Reported measurements

Ni2Si (film, 293 K) by measurement -> resistivity 24 μΩ cm